By experiment, one obtains for Pt (Fm-3m, fcc, 273 K) a resistivity of 9.8 μΩ cm. Measurements on Pd (near room temperature, 298 K) yield a resistivity of 11 μΩ cm. By experiment, one obtains for Cu (fcc, 273 K) a resistivity of 1.6 μΩ cm. By experiment, one obtains for Ca (polycrystal, 100 K) a resistivity of 0.91 μΩ cm. By experiment, one obtains for Gd (298 K) a resistivity of 120 μΩ cm. By experiment, one obtains for Po (alpha, 273 K) a resistivity of 42 μΩ cm. Measurements on Pt (polycrystal, 99.8% purity, 293 K) yield a resistivity of 11 μΩ cm. By experiment, one obtains for Al (given as conductivity) a resistivity of 2.7 μΩ cm. Measurements on Pt (293 K) yield a resistivity of 11 μΩ cm. By experiment, one obtains for C (graphite, approximate, along a) a resistivity of 50 μΩ cm. By experiment, one obtains for Pd (face-centered cubic, 273 K) a resistivity of 9.9 μΩ cm. By experiment, one obtains for K (ideal part, residual resistivity excluded, 273 K) a resistivity of 6.3 μΩ cm. By experiment, one obtains for W a resistivity of 4.7 μΩ cm. By experiment, one obtains for Ni (conductivity, commercial purity, 298 K) a resistivity of 6.8 μΩ cm. Measurements on Ni (polycrystal, fcc, 99.97% min purity commercial nickel, 589 K) yield a resistivity of 25 μΩ cm. By experiment, one obtains for Re (polycrystal, hcp, 3000 K) a resistivity of 118 μΩ cm.